PbWO4 (P21/c, raspite) | lab-measured | density 8.5 g/cm³
Na0.38Ca0.612K0.008Al1.612Si2.388O8 (labradorite, natural) | lab-measured | density 2.705 g/cm³
Nb2BN (powder, orthorhombic, X-ray density, nitrogen-deficient Nb2BN(1-x)) | lab-measured | density 7.85 g/cm³
SnO (given as specific gravity) | lab-measured | density 6.45 g/cm³
W0.95Re0.05 (5 wt% Re alloy) | lab-measured | density 19.4 g/cm³
Ba7.77Ga14.55Si31.69 (Pm-3n, polycrystal, type-I clathrate, spark plasma sintered sample, 298 K) | lab-measured | density 4.279 g/cm³
NbO2F | lab-measured | density 4 g/cm³
(BrF2)2GeF6 (monoclinic, X-ray density) | lab-measured | density 3.46 g/cm³
Pb2(CO3)Cl2 (phosgenite, 298 K) | lab-measured | density 6.133 g/cm³
Cs2O (R-3m, powder, anti-CdCl2 type, calculated from measured lattice constants) | lab-measured | density 4.71 g/cm³
Sn (I41/amd, white tin (tetragonal), 293 K) | lab-measured | density 7.278 g/cm³
Ca2.98Al0.04Si0.98O5 (R3m, R, X-ray density, 1473 K) | lab-measured | density 3.021 g/cm³
C60 | lab-measured | density 1.72 g/cm³
ZrO2 (ceramic, listed as bulk density) | lab-measured | density 5.75 g/cm³
Cd0.9Zn0.1Te | lab-measured | density 5.81 g/cm³
FePO4(H2O)3 (koninckite, natural, Al:Fe about 1:4.8) | lab-measured | density 2.3 g/cm³
BN (rhombohedral) | lab-measured | density 2.25 g/cm³
Al2SiO5 (P-1, kyanite, from specific gravity of mineral) | lab-measured | density 3.6 g/cm³
TlDyTe2 (R-3m, α-NaFeO2 type) | lab-measured | density 7.39 g/cm³
SiO2 (α-tridymite) | lab-measured | density 2.28 g/cm³
BaCaB2O5 (P21/c, calculated from X-ray cell) | lab-measured | density 3.759 g/cm³
Si3N4 | lab-measured | density 3.2 g/cm³
ReCl3 (hexagonal) | lab-measured | density 4.81 g/cm³
Na4Mn4Ti5O18 (orthorhombic, X-ray density) | lab-measured | density 3.91 g/cm³
NaU2(PO4)3 (Cc, monoclinic) | lab-measured | density 5.727 g/cm³
Sc2PbS4 (orthorhombic) | lab-measured | density 4.711 g/cm³
SrAl3(AsO4)(SO4)(OH)6 (R-3m, kemmlitzite, X-ray density) | lab-measured | density 3.57 g/cm³
La (hcp) | lab-measured | density 6.174 g/cm³
Sn (white tin (β), tetragonal) | lab-measured | density 7.31 g/cm³
K2CdSn2S6 (β, monoclinic) | lab-measured | density 3.324 g/cm³
Li5AlO4 | lab-measured | density 2.22 g/cm³
Na2SO4 | lab-measured | density 2.663 g/cm³